Q: What unit cell has been measured for FeS (P4/nmm, mackinawite, slightly Fe-rich, Fe1.01-1.08S)?
A: c = 5.03 Å.

Task: give the experimental result for (H3O)ClO4 (BaSO4 type).
Answer: unit cell a = 9 Å

Q: What unit cell has been measured for ZrMn3.2 (P63/mmc, MgZn2 type)?
A: a = 4.99 Å, c = 8.2 Å.

Task: give the experimental result for Ga0.5In0.5P (polycrystal, 300 K).
Answer: unit cell a = 5.66 Å

Task: give the experimental result for CdLa2O2Se2 (tetragonal).
Answer: unit cell c = 18.61 Å

Task: give the experimental result for NaAlSi3O8 (low-albite, natural specimen).
Answer: unit cell a = 8.14 Å, b = 12.79 Å, c = 7.16 Å

Task: give the experimental result for Li10.35Si1.35P1.65S12 (tetragonal).
Answer: unit cell a = 8.67 Å, c = 12.54 Å

Task: give the experimental result for K2CuCl4(H2O)2 (H4_1 type).
Answer: unit cell a = 7.47 Å, c = 7.9 Å

Task: give the experimental result for Li2.08Ti0.92In1.08P3O12 (orthorhombic).
Answer: unit cell a = 8.65 Å, b = 8.81 Å, c = 24.33 Å

Q: What unit cell has been measured for BaFeO2.75 (cubic perovskite)?
A: a = 4 Å.

Q: What unit cell has been measured for Ca(OH)2 (hexagonal)?
A: c = 4.91 Å.

Task: give the experimental result for FeTe2 (Pa-3, pyrite).
Answer: unit cell a = 6.29 Å